{"formula": "Fe (700 K)", "source": "measured", "linear thermal expansion coefficient [10⁻⁶/K]": 15.7}
{"formula": "Al2O3 (ceramic, 99.5% pure, 3.89 g/cm3, 298 to 1273 K)", "source": "measured", "linear thermal expansion coefficient [10⁻⁶/K]": 8.3}
{"formula": "W (2897 K)", "source": "measured", "linear thermal expansion coefficient [10⁻⁶/K]": 8.78}
{"formula": "VSi2 (hexagonal)", "source": "measured", "linear thermal expansion coefficient [10⁻⁶/K]": 11}